Measured properties

| composition | band gap [eV], experimental |
|---|---|
| NiO (p-type) | 3.85 |
| K2La2Ti3O10 (Ruddlesden-Popper, undoped) | 3.6 |
| NaCl (from Wannier series limit, n=1 and 2 lines, optical exciton series) | 8.72 |
| Te (trigonal, 298 K) | 0.3 |
| GaAs (F-43m, zincblende, direct) | 1.43 |
| CuIn0.78Ga0.22Se2 (listed with 7.7 K photoluminescence data) | 1.17 |
| SiC (indirect) | 2.99 |
| AlP (F-43m, zincblende, indirect, 298 K) | 2.49 |
| ZnS (cubic, 300 K) | 3.66 |
| InAs (150 K) | 0.39 |
| Tl6SeI4 | 1.86 |
| Ba2Bi3Nb2O11Br (Sillén-Aurivillius n = 2) | 2.6 |
| SiC (3C) | 2.39 |
| GaP (0 K) | 2.4 |
| CdTe (cubic, direct) | 1.5 |
| CdSe (298 K) | 1.75 |
| TiO2 (Pbca, brookite) | 3.23 |
| GaP (F-43m, zincblende, indirect, optical, 0 K) | 2.35 |
| CdTe (bulk) | 1.45 |
| In0.52Al0.384Ga0.096As (film, band-edge PL peak energy, epilayer on InP, photoluminescence, 10 K) | 1.47 |
| InP (thermal band gap, 300 K) | 1.27 |
| CdS (film, n-type, polycrystalline) | 2.4 |
| InAs (direct, Varshni Eg at 0 K, 0 K) | 0.42 |
| Si (amorphous, pseudo-direct) | 1.8 |
| GaAs (direct, substrate, Franz-Keldysh oscillations present, photoreflectance, 300 K) | 1.42 |
| In0.52Al0.192Ga0.288As (film, band-edge PL peak energy, epilayer on InP, photoluminescence, 10 K) | 1.13 |
| CdO (Fm-3m, rock-salt, indirect, 298 K) | 0.8 |
| K2Au2SnS4 (triclinic) | 2.75 |
| Cu2GeSe3 (tetragonal, photoconductivity, 77 K) | 0.79 |
| CsCl (approximate, exciton absorption not clearly separated, optical absorption) | 8.4 |
| InSb (direct, 0 K) | 0.23 |
| KCl (Fm-3m, NaCl structure, approximate value) | 8.5 |